Measured properties

[measured] SrCl2 (cubic): melting point = 875 °C
[measured] K2Pb(MoO4)2: melting point = 830 °C
[measured] Sn (freezing point): melting point = 232 °C
[measured] ZnSe: melting point = 1520 °C
[measured] PBr5: melting point = 106 °C
[measured] VC: melting point = 2650 °C
[measured] SiO2 (cristobalite (high)): melting point = 1710 °C
[measured] Nd2O3 (in He): melting point = 2270 °C
[measured] Be: melting point = 1290 °C
[measured] NH4HSO4: melting point = 147 °C
[measured] AlI3: melting point = 186 °C
[measured] HgI2: melting point = 255 °C
[measured] Ca3Tl4 (incongruent): melting point = 557 °C
[measured] NaNdF4 (incongruent): melting point = 850 °C
[measured] Nd2O3 (hexagonal): melting point = 2230 °C
[measured] P (cubic): melting point = 45 °C